Measured properties

Experiment gives LiMnPO4 (Pnma, at 589 nm, lithiophilite, least principal value) a refractive index of 1.669.